Measured properties

formula, source, Knoop hardness [kgf/mm²]
ThC2 (monoclinic), measured, 700
C (diamond), measured, 7000